{"formula": "Fe (Im-3m, α (A2), representative literature value, for Fe)", "source": "measured", "diffusion prefactor D0 [cm²/s]": 2}
{"formula": "Zr (P63/mmc, α (hcp), for O)", "source": "measured", "diffusion prefactor D0 [cm²/s]": 0.2}
{"formula": "SiO2 (amorphous, for Ne, 353 to 453 K)", "source": "measured", "diffusion prefactor D0 [cm²/s]": 5.1e-05}
{"formula": "Cu9Al4 (film, γ2, from interdiffusion in Cu-Al thin-film double layers, for Cu, 433 to 523 K)", "source": "measured", "diffusion prefactor D0 [cm²/s]": 0.024}
{"formula": "BeO (for Be, 1373 to 2073 K)", "source": "measured", "diffusion prefactor D0 [cm²/s]": 0.0032}
{"formula": "Ni (chemical diffusion, below 1 at% Mg, for Mg, 1323 to 1573 K)", "source": "measured", "diffusion prefactor D0 [cm²/s]": 0.44}
{"formula": "InP (for Au, 873 to 1093 K)", "source": "measured", "diffusion prefactor D0 [cm²/s]": 1.32e-05}
{"formula": "Ge (diamond, self-diffusion, for Ge)", "source": "measured", "diffusion prefactor D0 [cm²/s]": 32}
{"formula": "Ti3Al (α2, 25-35 at.% Al, derived via Darken-Manning equation, not tracer, for Al)", "source": "measured", "diffusion prefactor D0 [cm²/s]": 2320}
{"formula": "Fe0.71Ni0.29 (for Fe, 1173 to 1473 K)", "source": "measured", "diffusion prefactor D0 [cm²/s]": 1}
{"formula": "C (P63/mmc, graphite, pyrolytic graphite, near theoretical density, for U, along a)", "source": "measured", "diffusion prefactor D0 [cm²/s]": 6760}
{"formula": "Si (doubly negative vacancy component, for P)", "source": "measured", "diffusion prefactor D0 [cm²/s]": 44}
{"formula": "Tl (hexagonal, for Tl, along c)", "source": "measured", "diffusion prefactor D0 [cm²/s]": 0.4}
{"formula": "NaCl (Fm-3m, NaCl type, for Na, 873 to 999 K)", "source": "measured", "diffusion prefactor D0 [cm²/s]": 33.1}
{"formula": "Ge (for H, 1073 to 1183 K)", "source": "measured", "diffusion prefactor D0 [cm²/s]": 0.0027}
{"formula": "Ni (for Al, 1070 to 1250 K)", "source": "measured", "diffusion prefactor D0 [cm²/s]": 1.1}
{"formula": "Si (for S, 1373 to 1573 K)", "source": "measured", "diffusion prefactor D0 [cm²/s]": 0.92}
{"formula": "Ag (for Al, 873 to 1223 K)", "source": "measured", "diffusion prefactor D0 [cm²/s]": 0.13}
{"formula": "Pr (polycrystal, β, for Cu, 1086 to 1187 K)", "source": "measured", "diffusion prefactor D0 [cm²/s]": 0.057}
{"formula": "K (for K)", "source": "measured", "diffusion prefactor D0 [cm²/s]": 0.32}
{"formula": "Ni0.527Al0.473 (for Co, 1323 to 1623 K)", "source": "measured", "diffusion prefactor D0 [cm²/s]": 0.047}
{"formula": "Mg (P63/mmc, hcp, for Mg)", "source": "measured", "diffusion prefactor D0 [cm²/s]": 1.5}
{"formula": "TiO2 (for Ti, 1470 to 1783 K)", "source": "measured", "diffusion prefactor D0 [cm²/s]": 0.046}
{"formula": "Pd0.6Ag0.4 (dilute hydrogen, for H, 533 to 913 K)", "source": "measured", "diffusion prefactor D0 [cm²/s]": 0.0015}